Reported measurements

## LaCl3
Measured results
pressure derivative of the bulk modulus: 6

## Ge3N4 (α)
Measured results
pressure derivative of the bulk modulus: 2.1